Measured properties

Measurements on NdFe3.3Al8.7 (I4/mmm, ThMn12 type) yield a unit cell of a = 8.84 Å, c = 5.05 Å.
By experiment, one obtains for MgB2 (film, 100 nm film on Mg-buffered 4H-SiC) a unit cell of a = 3.075 Å, c = 3.576 Å.
By experiment, one obtains for InN (P63mc, film, wurtzite, on glass and polycarbonate) a unit cell of c = 5.77 Å.
Measurements on AgPbSbS3 (freieslebenite, monoclinic) yield a unit cell of b = 12.69 Å.
Measurements on Mo2C (P63/mmc) yield a unit cell of a = 3.012 Å, c = 4.735 Å.
By experiment, one obtains for WO3 (tetragonal, high-temperature form) a unit cell of a = 7.44 Å, c = 3.88 Å.
By experiment, one obtains for YbI2 (CdI2 type) a unit cell of a = 4.48 Å, c = 6.96 Å.
By experiment, one obtains for Li0.75Zn0.2Ti0.2V0.25Fe1.6O4 (Fd-3m, ceramic, spinel) a unit cell of a = 8.357 Å.
By experiment, one obtains for Pb2Ca6MnSi6O18(SO4)2(OH)2(H2O)4 (roeblingite, monoclinic) a unit cell of c = 13.089 Å.
By experiment, one obtains for KAl3(SO4)2(OH)6 (R-3m, alunite) a unit cell of a = 6.97 Å.
By experiment, one obtains for GdCa4O(BO3)3 a unit cell of a = 8.106 Å.
By experiment, one obtains for CrSi2 (P6222, C40) a unit cell of a = 4.422 Å.
Measurements on Ba2Ce(CO3)3F (kukharenkoite-(Ce)) yield a unit cell of a = 13.374 Å, b = 5.101 Å, c = 6.653 Å.
Measurements on FeTiH2 (orthorhombic) yield a unit cell of a = 7 Å, b = 6.2 Å.
Measurements on MnEr2S4 yield a unit cell of a = 3.79 Å, b = 12.6 Å, c = 12.75 Å.
By experiment, one obtains for CuTl(PO3)3 a unit cell of a = 13.127 Å, b = 11.617 Å, c = 5.157 Å.
By experiment, one obtains for Fe4(Fe(CN)6)3(H2O)15 (Pm-3m, Prussian blue) a unit cell of a = 10.166 Å.
Measurements on Al2SiO5 (sillimanite) yield a unit cell of a = 7.44 Å, c = 5.75 Å.
By experiment, one obtains for BaCo1.2Ti1.2Fe9.6O19 (P63/mmc, ceramic, M-type hexaferrite, sintered with 3 wt% Bi2O3 and 0.50 wt% Nb2O5) a unit cell of a = 5.895 Å, c = 23.239 Å.
By experiment, one obtains for Ni0.87Fe2.10O4 (Fd-3m, ceramic, spinel) a unit cell of a = 8.343 Å.
By experiment, one obtains for OsB1.2 (AlB2 or WC type, approximate composition) a unit cell of c = 2.871 Å.
By experiment, one obtains for Ga2O3 (κ, orthorhombic) a unit cell of a = 5.046 Å, b = 8.702 Å, c = 9.283 Å.
Measurements on Mn2SiO4 (tephroite) yield a unit cell of a = 4.86 Å, b = 10.62 Å, c = 6.22 Å.
By experiment, one obtains for CaAl2Si2O8 (synthetic, hexagonal) a unit cell of a = 5.1 Å, c = 14.72 Å.
Measurements on NiS (P63/mmc, NiAs type) yield a unit cell of a = 3.439 Å, c = 5.348 Å.
Measurements on Cr0.25Pt0.75O2 (powder, orthorhombic CaCl2 type) yield a unit cell of a = 4.465 Å, b = 4.554 Å.
By experiment, one obtains for CaFe0.5Nb0.5O3 (monoclinic perovskite) a unit cell of a = 3.89 Å, b = 3.88 Å, c = 3.89 Å.
Measurements on LaFe12B6 (R-3m, SrNi12B6 type, 298 K) yield a unit cell of a = 9.618 Å.
By experiment, one obtains for ThSe3 (ZrSe3 type) a unit cell of a = 5.723 Å, b = 4.218 Å, c = 9.673 Å.
Measurements on YBa2Cu4O8 (film, 248, 248 phase within multiphase film on (100) SrTiO3) yield a unit cell of c = 27.22 Å.
Measurements on Fe(NH3)6Br2 (J1_1 (K2PtCl6 type)) yield a unit cell of a = 10.47 Å.
Measurements on CdCu2 (hP12) yield a unit cell of a = 4.96 Å.